Reported measurements

Experiments find that GaAs (acceptor, 0/- transition, Ga site, for Mn) has a defect level above the valence band of 0.11 eV.
Experiments find that GaAs (acceptor, hole trap activation energy, Fe-doped LPE and as-grown MBE material, for Fe) has a defect level above the valence band of 0.52 eV.
Experiments find that GaAs (acceptor, Ga site, for Ni) has a defect level above the valence band of 0.2 eV.
Experiments find that Si (donor, atomic configuration uncertain, for Pd) has a defect level above the valence band of 0.32 eV.